Measured properties

| composition | Seebeck coefficient [μV/K], measured |
|---|---|
| GdB66 (1.5e+15 carriers per cm³, 300 K) | 390 |
| Mn (I-43m, α, 300 K) | -10 |
| Sn0.98Cu0.02Se (polycrystal, 1.8e+20 carriers per cm³, p-type, 773 K) | 239 |
| Bi0.36Sb1.64Te3 (R-3m, polycrystal, p-type, 2.87-3.86e19 holes per cm3 across series, melt-spun at 1000 rpm, 298 K) | 198 |
| Al65Cu20Ru15 (amorphous, film, sputtered film, approximate value, 300 K) | 3.1 |
| Ag0.01Sn0.99Se (polycrystal, 1.9e+19 carriers per cm³, p-type, perpendicular to pressing direction, 823 K) | 331 |
| Ni (electrodeposited interconnected nanowire network, 298 K) | -20 |
| Nb (older Pb reference scale, 150 K) | 1.4 |
| W (1000 K) | 20 |
| CdP4 (polycrystal, 2e+16 carriers per cm³, monoclinic, p-type, 300 K) | 600 |
| Al69.4Pd21.2Re9.4 (icosahedral quasicrystal, 298 K) | -7 |
| Cs (273 K) | 0.1 |
| Mo (150 K) | 0.94 |
| Cu (older Pb reference scale, 1200 K) | 6.4 |
| Ti5Si3 | 2.3 |
| Yb0.29Fe0.76Co3.24Sb12.5 (Im-3, 3.4e+19 carriers per cm³, filled skutterudite, p-type, 300 K) | 71 |
| La (orientation average, 80 K) | 0 |
| Bi2Te3 (film, n-type, electrodeposited, 36.5 nm grains, conductivity 618.7 S/cm) | -115 |
| Na (273 K) | -5.1 |
| Zn (100 K) | 0.7 |
| La2C3 | 1.1 |
| GdB66 (Fm-3c, 1.5e+15 carriers per cm³, YB66 type, p-type, 300 K) | 390 |
| Cu3YTe3 (P-3, 2.3e+20 carriers per cm³, trigonal) | 350 |
| Eu (300 K) | 24 |